Experimental results

[experimental] Co2VO4 (Fd-3m, spinel): Curie temperature = 158 K
[experimental] Gd0.25Fe0.68Mn0.07 (amorphous, film): Curie temperature = 290 K
[experimental] La0.7Ca0.3MnO3 (approximate): Curie temperature = 260 K
[experimental] MnSi (helical order at zero field, ferromagnetic alignment in weak field): Curie temperature = 30 K
[experimental] UCoGe: Curie temperature = 2.4 K
[experimental] Sr2FeMoO6: Curie temperature = 422 K
[experimental] MnFeP0.45As0.55 (approximate value): Curie temperature = 300 K
[experimental] EuLu2O4: Curie temperature = 7.5 K
[experimental] Er2Fe14BH3.7: Curie temperature = 588 K
[experimental] MgFe2O4 (spinel, cation distribution Mg0.1Fe0.9[Mg0.9Fe1.1]O4): Curie temperature = 713 K
[experimental] GdNi2: Curie temperature = 78 K
[experimental] LaFe12O19 (P63/mmc, magnetoplumbite): Curie temperature = 695 K
[experimental] Fe5Ge3: Curie temperature = 485 K
[experimental] Co2MnSi: Curie temperature = 1034 K
[experimental] HoRh4B4: Curie temperature = 6.56 K
[experimental] TbZn: Curie temperature = 210 K
[experimental] PbCr2S4: Curie temperature = 138 K
[experimental] Cu0.55Mn0.25Zn0.2Fe2O4: Curie temperature = 541 K
[experimental] La0.7Sr0.1K0.2MnO3: Curie temperature = 328 K
[experimental] Gd2Fe17C2.5 (R-3m, Th2Zn17 type, C content approximate): Curie temperature = 711 K
[experimental] NiSiF6(H2O)6: Curie temperature = 0.135 K
[experimental] GdNi2 (Fd-3m, C15 Laves (MgCu2 type)): Curie temperature = 79 K
[experimental] BaSrFeMoO6 (double perovskite): Curie temperature = 340 K
[experimental] Er0.8Dy0.2 (transition to conical ferromagnetic structure): Curie temperature = 36 K